ZnS0.6Se0.4 (S-like (ZnS-like) mode of two-mode mixed crystal) by measurement -> zone-centre TO phonon 280 cm⁻¹
C (Fd-3m, film, diamond, polycrystalline film) by measurement -> zone-centre TO phonon 1330 cm⁻¹
Mg0.60Zn0.40O (film, cubic, higher-frequency, stronger of two TO modes) by measurement -> zone-centre TO phonon 447 cm⁻¹
CdS (P63mc, wurtzite) by measurement -> zone-centre TO phonon 243 cm⁻¹
CdS0.27Se0.73 (E1, lower of two modes, in the basal plane) by measurement -> zone-centre TO phonon 173 cm⁻¹
BaF2 (Fm-3m, fluorite) by measurement -> zone-centre TO phonon 181 cm⁻¹
Si (film, diamond, film crystallised from a-Si:H by heating to 725 C, 298 K) by measurement -> zone-centre TO phonon 520 cm⁻¹
CdTe0.94Se0.06 (local mode of Se, not main mode, 80 K) by measurement -> zone-centre TO phonon 175 cm⁻¹